{"formula": "HfC (ceramic)", "source": "experimental", "Young's modulus [GPa]": 410}
{"formula": "Si3N4 (whisker, along its axis)", "source": "experimental", "Young's modulus [GPa]": 382.2}
{"formula": "Ni80P20 (amorphous, 293 K)", "source": "experimental", "Young's modulus [GPa]": 103}
{"formula": "NaCl (Fm-3m, rock salt)", "source": "experimental", "Young's modulus [GPa]": 44.1}
{"formula": "Ru (P63/mmc, hcp, approximate)", "source": "experimental", "Young's modulus [GPa]": 400}
{"formula": "Cu (polycrystal, mean, random grain orientation)", "source": "experimental", "Young's modulus [GPa]": 110}
{"formula": "Fe (polycrystal, bcc, randomly oriented grains)", "source": "experimental", "Young's modulus [GPa]": 205}
{"formula": "Al2O3 (R-3c, sapphire, along c)", "source": "experimental", "Young's modulus [GPa]": 460}
{"formula": "SiC (ceramic, α, 293 K)", "source": "experimental", "Young's modulus [GPa]": 379}
{"formula": "Ni (Fm-3m, fcc)", "source": "experimental", "Young's modulus [GPa]": 193}
{"formula": "Si (computed from single-crystal stiffnesses, along [111])", "source": "experimental", "Young's modulus [GPa]": 187.5}
{"formula": "Er (P63/mmc, hcp, 300 K)", "source": "experimental", "Young's modulus [GPa]": 65.9}
{"formula": "SiO2 (amorphous, drawn silica fibre, 298 K)", "source": "experimental", "Young's modulus [GPa]": 72.4}
{"formula": "Al (99.5% purity)", "source": "experimental", "Young's modulus [GPa]": 69}
{"formula": "Al (film, sputtered)", "source": "experimental", "Young's modulus [GPa]": 73}
{"formula": "AlN (ceramic, hot-pressed, 99% dense, 298 K)", "source": "experimental", "Young's modulus [GPa]": 323}
{"formula": "SiO2 (amorphous, film, oxide deposited from TEOS)", "source": "experimental", "Young's modulus [GPa]": 59}
{"formula": "Ni (electrodeposit)", "source": "experimental", "Young's modulus [GPa]": 207}
{"formula": "Al2O3 (ceramic, 99% Al2O3 ceramic, bulk density 3.90 g/cm3)", "source": "experimental", "Young's modulus [GPa]": 382}
{"formula": "Be (approximate textbook value)", "source": "experimental", "Young's modulus [GPa]": 300}
{"formula": "Al (film, 1.5 um thick, 296 K)", "source": "experimental", "Young's modulus [GPa]": 77.6}
{"formula": "NiTi (P21/m, B19' martensite)", "source": "experimental", "Young's modulus [GPa]": 40}
{"formula": "Al2O3 (whisker, along its length)", "source": "experimental", "Young's modulus [GPa]": 450}
{"formula": "Al2O3 (ceramic, 99.6% alumina)", "source": "experimental", "Young's modulus [GPa]": 366}